Experimental results

composition & method & saturation moment per atom [μB] \\
\hline
USb0.9Te0.1 (Fm-3m, NaCl type, applied field above 40 kOe, along [111], 1.5 K) & experiment & 0.46 \\
Fe2O3 (maghemite (γ)) & experiment & 0.5 \\
DyCo12B6 (R-3m, SrNi12B6 type, 4.2 K) & experiment & 0.311 \\
LiHoF4 (I41/a, scheelite, approximate, Ising moment per Ho ion, along c) & experiment & 1.2 \\
LuFe10V2 (I4/mmm, ThMn12 type, 4.2 K) & experiment & 1.192 \\
Mn2CoAl (F-43m, inverse Heusler, arc-melted) & experiment & 0.487 \\
SrRuO3 (Pnma, orthorhombic perovskite) & experiment & 0.2 \\
RhMnSb (F-43m, C1_b half-Heusler) & experiment & 1.21 \\
Mg1.1Fe1.8Sn0.1O4 (Fd-3m, spinel, 77 K) & experiment & 0.314 \\
Fe2.8Al0.2O4 & experiment & 0.486 \\
CeCo4B (P6/mmm, CeCo4B type) & experiment & 0.183 \\
MnSi (helimagnet, moments aligned by field) & experiment & 0.2 \\
Nd2Co14BH3.4 (P42/mnm) & experiment & 1.25 \\
Fe30Pd50Si12B8 (amorphous, total moment divided by Fe atoms, 4.2 K) & experiment & 1.01 \\
Ni0.91Sn0.09 (extrapolated to 0 K) & experiment & 0.3 \\
Fe2TiO4 (ulvöspinel, approximate; weak net moment of a nominal antiferromagnet) & experiment & 0.029 \\
Ba4Zn2Fe36O60 (U-type hexaferrite, 0 K) & experiment & 0.593 \\
BaFe12O19 (M-type hexaferrite, low temperature) & experiment & 0.625 \\
ErAl1.90Ni0.10 (4.2 K) & experiment & 2.71 \\
MnSb & experiment & 1.75 \\
LiFeTiO4 (spinel, quenched from 1000 °C) & experiment & 0.02 \\
TmFe2H4.3 (powder, at 120 kOe, 4.2 K) & experiment & 0.884 \\
Fe0.919Pt0.081 (extrapolated to 0 K) & experiment & 2.36 \\
Mg1.5FeTi0.5O4 (Fd-3m, polycrystal, spinel, slowly cooled from 1200 C) & experiment & 0.0857 \\